compound & method & thermal conductivity [W/(m K)] \\
\hline
Cr2GeC (211 MAX phase, lattice part, 298 K) & experiment & 10.5 \\
Cr0.639Ti0.361 (Fd-3m, C15 Laves, Ti-rich edge of phase field, in diffusion couple) & experiment & 20 \\
CoSb3 (skutterudite, lattice part) & experiment & 10.5 \\
TiB2 & experiment & 100 \\
RbCl (polycrystal, pressed at 8,000 atm, 273 K) & experiment & 2.1 \\
Mo (typical value, 298 K) & experiment & 142.26 \\
Ca5(PO4)3F (along a) & experiment & 2.4 \\
Ti (373 K) & experiment & 17.5 \\
KCr(SO4)2(H2O)12 (at 0 or 20 C) & experiment & 1.88 \\
MoSi2 & experiment & 51 \\
Al2O3 (sapphire, along c, 422 K) & experiment & 24.2 \\
Si3N4 (ceramic, β, hot-pressed, 293 K) & experiment & 19.31 \\